Measured properties

According to lab measurements, GaN (film, donor, S-implanted and annealed, for S) has a defect level below the conduction band of 48 meV. According to lab measurements, ZnSe (donor, anion site, for F) has a defect level below the conduction band of 29 meV. In the laboratory, Si (donor, for P) shows a defect level below the conduction band of 45.6 meV. According to lab measurements, SiC (P63mc, 6H, donor, N-doped 6e16 cm-3, for N, 298 K) has a defect level below the conduction band of 95 meV. According to lab measurements, GaP (deep donor, substitutional on P site, for O) has a defect level below the conduction band of 896 meV. According to lab measurements, CuInS2 (film, donor, for S vacancy) has a defect level below the conduction band of 43 meV. According to lab measurements, GaP (donor, isolated O on P site, for O) has a defect level below the conduction band of 898 meV. In the laboratory, Si (donor, ground state, for Sb) shows a defect level below the conduction band of 42.7 meV.